Measured properties

Experiments find that Al0.25Ga0.75N (strained layer on GaN with 2DEG, with Ni) has a Schottky barrier for electrons of 1.27 eV. Experiment gives Si (n-type, approximate typical value, with Zr) a Schottky barrier for electrons of 0.55 eV. Experiments find that SiC (P63mc, 4H, C-face, hydrogen-terminated before metallization, with Au) has a Schottky barrier for electrons of 1.8 eV. Experiment gives GaAs (film, (001) face, 2e+17 carriers per cm³, n-type, (4x6) Ga-rich surface, 1x6 interfacial superstructure, with Sb) a Schottky barrier for electrons of 0.78 eV. Experiment gives GaAs ((100) face, MBE c(4x4) surface, with Al) a Schottky barrier for electrons of 0.74 eV. Experiment gives CdS (with Au, 300 K) a Schottky barrier for electrons of 0.78 eV. Experiments find that GaAs (vacuum cleaved, with Ag, 300 K) has a Schottky barrier for electrons of 0.93 eV. Experiments find that SiC (P63mc, 6H, n-type, unannealed contact, with Hf) has a Schottky barrier for electrons of 0.97 eV. Experiment gives GaAs ((100) face, 1.3e+18 carriers per cm³, n-type, electrodeposited Ru contact, unannealed, with Ru, 298 K) a Schottky barrier for electrons of 1.17 eV. Experiments find that SiC (P63mc, 4H, n-type, contact annealed 600 C 10 min in Ar, with Mo) has a Schottky barrier for electrons of 1.21 eV. Experiments find that In0.1Ga0.9N (film, 6e+17 carriers per cm³, n-type, Ir/Au bilayer contact, annealed at 300 C, with Ir) has a Schottky barrier for electrons of 0.76 eV. Experiment gives SrTiO3 ((001) face, 1.6e+17 carriers per cm³, n-type, 0.01 wt% Nb-doped, with SrRuO3, 298 K) a Schottky barrier for electrons of 1.35 eV. Experiments find that GaAs (with Pt, 300 K) has a Schottky barrier for electrons of 0.84 eV. Experiments find that SiC (P63mc, (0001) face, 4H, n-type, unannealed contact, with Ta) has a Schottky barrier for electrons of 1.1 eV. Experiment gives GaN (n-type, with Ni) a Schottky barrier for electrons of 0.95 eV. Experiment gives GaAs (vacuum cleaved, with Pt, 300 K) a Schottky barrier for electrons of 0.94 eV.